Researchers measured Al (polycrystal, commercial sheet metal) and found that its linear thermal expansion coefficient is 23.2 10⁻⁶/K.
Researchers measured Cu (typical commercial-purity value) and found that its linear thermal expansion coefficient is 16.6 10⁻⁶/K.
When LaMgAl11O19 (Nd-doped, 10%, in the basal plane) is measured, the linear thermal expansion coefficient is 14 10⁻⁶/K.
Researchers measured SiC (β, 473 K) and found that its linear thermal expansion coefficient is 3.8 10⁻⁶/K.
When Cd (273 to 588 K) is measured, the linear thermal expansion coefficient is 38 10⁻⁶/K.
Researchers measured ZnSe (F-43m, zincblende, approximate, 300 K) and found that its linear thermal expansion coefficient is 7.4 10⁻⁶/K.
Researchers measured BeO (ceramic, 99.5% BeO, 298 to 673 K) and found that its linear thermal expansion coefficient is 7.5 10⁻⁶/K.
Researchers measured Ge (600 K) and found that its linear thermal expansion coefficient is 6.7 10⁻⁶/K.
Researchers measured Ir (soft, 273 to 373 K) and found that its linear thermal expansion coefficient is 6.58 10⁻⁶/K.
Researchers measured S (orthorhombic, 273 to 373 K) and found that its linear thermal expansion coefficient is 64 10⁻⁶/K.
Researchers measured Cd (along c, 293 to 373 K) and found that its linear thermal expansion coefficient is 56 10⁻⁶/K.
Researchers measured Y3Fe3.8Al1.2O12 (polycrystal, garnet, 623 K) and found that its linear thermal expansion coefficient is 10.5 10⁻⁶/K.